Experiments find that EuPb3 (Pm-3m, AuCu3 type) has a Curie-Weiss temperature of -47 K.
Experiments find that FeOOH (I4/m, β) has a Curie-Weiss temperature of -640 K.
Experiment gives ZnCoMnO4 (spinel) a Curie-Weiss temperature of -260 K.
Experiments find that CsMnF4(H2O)2 (Curie-Weiss fit from 8 K to room temperature) has a Curie-Weiss temperature of -2.3 K.
Experiment gives MnCr2S2Se2 (Fd-3m, spinel) a Curie-Weiss temperature of 50 K.
Experiments find that MnS (fcc magnetic-ion lattice) has a Curie-Weiss temperature of -528 K.
Experiments find that Tm2Ni21B6 has a Curie-Weiss temperature of -1.3 K.
Experiment gives Ni (from Curie-Weiss fit above transition) a Curie-Weiss temperature of 650 K.